Experimental results

compound, source, Debye temperature [°C]
SiC (approximate), lab-measured, 850